By experiment, one obtains for CaF2 an elastic constant C44 of 36.2 GPa.
By experiment, one obtains for In (I4/mmm, tetragonal, In type) an elastic constant C44 of 6.51 GPa.
Measurements on Pb (Fm-3m, fcc, 298 K) yield an elastic constant C44 of 15 GPa.
Measurements on K2.89Li1.55Nb5.11O15 (tetragonal) yield an elastic constant C44 of 68 GPa.
Measurements on SiO2 (amorphous, fused quartz) yield an elastic constant C44 of 31.2 GPa.
By experiment, one obtains for ZnO an elastic constant C44 of 42.47 GPa.
By experiment, one obtains for Au an elastic constant C44 of 41.5 GPa.
By experiment, one obtains for Cd0.9Mn0.1Te (F-43m, zincblende) an elastic constant C44 of 19.6 GPa.
By experiment, one obtains for BaSO4 (barite, 378 K) an elastic constant C44 of 12.07 GPa.
Measurements on FeCl3C6.87 (stage 1 graphite intercalation compound, HOPG-based, c-axis oriented) yield an elastic constant C44 of 1.5 GPa.
Measurements on U (α, 293 K) yield an elastic constant C44 of 124 GPa.
Measurements on NaAl11O17 (beta alumina) yield an elastic constant C44 of 45 GPa.
By experiment, one obtains for H2O (hexagonal ice) an elastic constant C44 of 3 GPa.
By experiment, one obtains for Bi (trigonal, 293 K) an elastic constant C44 of 11.3 GPa.
By experiment, one obtains for Mg0.8Fe0.2SiO3 (orthorhombic pyroxene, 298 K) an elastic constant C44 of 82.8 GPa.
Measurements on Ni (Fm-3m, fcc, adiabatic, 298 K) yield an elastic constant C44 of 113 GPa.